Values from experiment

composition, source, band gap [eV]
Cu2ZnSnSe4 (electrolyte electroreflectance), measured, 1.1
Al2O3 (approximate value), measured, 8.7
"AlN (direct, 298 K)", measured, 6.0
"BeAl2O4 (Pnma, approximate value)", measured, 9.0